Measured properties

LaAl2Si5N9O (JEM) | measured | unit cell a = 9.43 Å, b = 9.769 Å, c = 8.939 Å
Ag1.55Cu0.45S (cubic, form I, 573 K) | measured | unit cell a = 6.11 Å
RbAlF4 (P4/mmm, KAlF4 type) | measured | unit cell a = 3.615 Å
TlCu7Se4 (crookesite) | measured | unit cell a = 10.435 Å, c = 3.954 Å
Ca11InSb9 (orthorhombic) | measured | unit cell c = 16.73 Å
Be0.1Zn0.9O (P63mc, film, wurtzite) | measured | unit cell c = 5.11 Å
Si | measured | unit cell a = 5.417 Å
Ru (P63/mmc, hcp, 291 K) | measured | unit cell a = 2.699 Å, c = 4.273 Å
Li7P3S11 (triclinic) | measured | unit cell a = 12.501 Å, b = 6.032 Å, c = 12.53 Å
Rb2Ag2GeS4 (monoclinic) | measured | unit cell b = 22.112 Å
Co3(PO4)2 (powder, metastable lacunary olivine, monoclinic, P21/b setting, unique axis c) | measured | unit cell a = 5.92 Å, b = 10.334 Å, c = 4.75 Å
CaLiAl2BeAlSi2O10(OH)2 (bityite) | measured | unit cell a = 5.058 Å, b = 8.763 Å, c = 19.111 Å